Measured properties

As measured, Er2PdSi3 is found to have a Curie-Weiss temperature of 6 K.

EuCl2 (orthorhombic) was studied experimentally, and its Curie-Weiss temperature equals 0 K.

Yb2(SO4)3 (fit with temperature-independent term) was studied experimentally, and its Curie-Weiss temperature equals -96 K.

O2 (γ) was studied experimentally, and its Curie-Weiss temperature equals -60 K.

As measured, Li0.84Cr0.84Ni0.32O2 (R-3m, α-NaFeO2 type) is found to have a Curie-Weiss temperature of -238 K.

NpN (fit with temperature-independent term) was studied experimentally, and its Curie-Weiss temperature equals 82 K.

As measured, MnAs0.25Sb0.75 is found to have a Curie-Weiss temperature of 480 K.

Bi3Mn4O12(NO3) (powder) was studied experimentally, and its Curie-Weiss temperature equals -252 K.

Ce3In (Pm-3m, Cu3Au type) was studied experimentally, and its Curie-Weiss temperature equals -33 K.

As measured, TmMn2 (P63/mmc, hexagonal Laves C14) is found to have a Curie-Weiss temperature of 6 K.

As measured, MnVO3 (MnVO3 II, orthorhombic distorted perovskite, Curie-Weiss fit above 100 K) is found to have a Curie-Weiss temperature of -250 K.

As measured, Ho (fitted above 195 C) is found to have a Curie-Weiss temperature of 87 K.

ErCu4Al8 (I4/mmm, ThMn12 type) was studied experimentally, and its Curie-Weiss temperature equals -10 K.

TbCu6Al6 (I4/mmm, ThMn12 type) was studied experimentally, and its Curie-Weiss temperature equals -54 K.

La0.5Sr1.5CoO4 (powder, K2NiF4 type, Curie-Weiss fit above 600 K) was studied experimentally, and its Curie-Weiss temperature equals 15 K.

Dy (P63/mmc) was studied experimentally, and its Curie-Weiss temperature equals 153 K.